Experiment gives Na3Fe5O9 a Néel temperature of 375 K.